Laboratory data

Ca2Fe2O5 (srebrodolskite) | measured | unit cell a = 5.42 Å, b = 14.75 Å, c = 5.6 Å
CaAl2(Al2Si2O10)(OH)2 (margarite) | measured | unit cell a = 5.13 Å
AgI (P63mc, β, wurtzite) | measured | unit cell a = 4.58 Å, c = 7.49 Å
BeO (β) | measured | unit cell a = 4.75 Å, c = 2.74 Å
U(PO4)(OH)(H2O) (lermontovite) | measured | unit cell a = 9.72 Å, b = 18.89 Å, c = 10.13 Å
GeV4S8 (orthorhombic, cell with doubled b axis, 4 K) | measured | unit cell a = 6.836 Å, b = 13.587 Å, c = 9.638 Å
LaSr2Mn2O7 (I4/mmm) | measured | unit cell a = 3.874 Å
Ti (Im-3m, β, bcc, 1173 K) | measured | unit cell a = 3.32 Å
CaAl(PO4)(OH)2(H2O) (foggite, orthorhombic) | measured | unit cell a = 9.27 Å
Pd3P (Fe3C type, P-rich limit) | measured | unit cell a = 5.98 Å, b = 7.44 Å, c = 5.164 Å
Ni3B (Fe3C type) | measured | unit cell a = 5.211 Å, b = 6.619 Å, c = 4.389 Å
Zn4Be3Si3O12S (P-43n, genthelvite) | measured | unit cell a = 8.149 Å